Measurements on AgAlTe2 (I-42d, chalcopyrite, 300 K) yield a band gap of 2.27 eV.
By experiment, one obtains for LiInSe2 (light polarised E parallel a, along a, 298 K) a band gap of 2.87 eV.
Measurements on ZnO (approximate value, 298 K) yield a band gap of 3.2 eV.
By experiment, one obtains for BN (hexagonal, optical) a band gap of 5.89 eV.
Measurements on P (black phosphorus, multilayer) yield a band gap of 0.3 eV.
By experiment, one obtains for CuCl a band gap of 3.4 eV.
Measurements on AlAs (F-43m, zincblende, 0 K) yield a band gap of 2.23 eV.
Measurements on CuGaSe2 (I-42d, chalcopyrite) yield a band gap of 1.62 eV.
Measurements on Cu2ZnSnSe4 (I-4, kesterite, approximate value) yield a band gap of 1.0 eV.
By experiment, one obtains for Si (500 K) a band gap of 1.07 eV.
By experiment, one obtains for ZnTe (F-43m, zinc blende, direct, at liquid nitrogen or helium temperature, reflectivity) a band gap of 2.37 eV.
Measurements on BiOI (indirect, optical absorption, 298 K) yield a band gap of 1.89 eV.
Measurements on GaSb (cubic, 293 K) yield a band gap of 0.73 eV.
By experiment, one obtains for GaN (0 K value listed with Varshni parameters, 0 K) a band gap of 3.47 eV.
By experiment, one obtains for Si (200 K) a band gap of 1.15 eV.
By experiment, one obtains for HgIn2Te4 (I-4, defect chalcopyrite, structure assignment uncertain, 298 K) a band gap of 0.86 eV.
Measurements on CdTe yield a band gap of 1.61 eV.
By experiment, one obtains for Li2La2Ti3O10 (powder) a band gap of 3.64 eV.
By experiment, one obtains for GaAs (direct, optical transmission, 473 K) a band gap of 1.35 eV.
Measurements on Ba2Bi3Nb2O11Br (Sillén-Aurivillius perovskite (n = 2)) yield a band gap of 2.6 eV.
By experiment, one obtains for CaSe (Fm-3m, NaCl type, indirect, X conduction band to Γ valence band, 2 K) a band gap of 3.85 eV.
Measurements on ZnSiAs2 yield a band gap of 1.6 eV.
Measurements on Cr2O3 yield a band gap of 3.5 eV.
By experiment, one obtains for InSb (direct, at zone centre, 0 K) a band gap of 0.25 eV.